Measured properties

| formula | magnetic anisotropy constant [MJ/m³], lab-measured |
|---|---|
| Sr0.8La0.2Fe11.8Co0.2O19 (P63/mmc, M-type magnetoplumbite, K1, sol-gel prepared) | 0.485 |
| Ni (K1, with K2 taken as 0, 298 K) | -0.0047 |